Measured properties

By experiment, one obtains for Si a density of 2.31 g/cm³.